Values from experiment

formula	heat of adsorption (measured) [kcal/mol]
Re (atomically clean surface, for N)	145
C (powder, graphite, graphitized carbon black, zero coverage, for Ar)	2.4
Ni (metal-hydrogen bond energy, per H atom relative to free H atoms, for H)	67
Fe ((100) face, low coverage, per adsorbed atom, for N)	140
SrTiO3 ((100) face, small coverage, estimated from desorption temperature, for NO)	16
Mo ((110) face, initial heat, low coverage, for N2)	87
Cu (powder, differential heat, dissociative chemisorption, for H2)	9
W (film, initial heat, low coverage, evaporated film, for CO2)	122
Fe (for H)	16
Pt (film, chemisorption, low coverage, for H2, 298 K)	30
C (powder, graphite, graphitized carbon black, isosteric heat, for cis-1,3-dimethylcyclohexane)	11.4
CoCl2 (zero surface coverage, for n-heptane, 323 to 353 K)	9.56
Mo ((100) face, M-H bond energy, relative to free H atoms, derived from H2 desorption energy, for H)	66
W (per H atom, polycrystalline filament, for H, 1500 K)	72
C (powder, graphite, graphitized carbon black Sterling FTG, isosteric, zero coverage, for C4H10)	7.54
Co (film, initial value, falls with coverage, for O2, 77 K)	84
Zr (integral heat, almost independent of coverage, for CO)	148
W (dilute layer, chemisorption, for H2)	46
Re (for O)	127
Rh (polycrystal, for H2)	18
Rh (film, evaporated film, initial heat at zero coverage, for H2, 298 K)	26
Rh (chemisorption, for O2)	76
Ta (film, initial heat, evaporated film, for C2H4)	138
W ((110) face, bond energy relative to gaseous O atom, for O)	126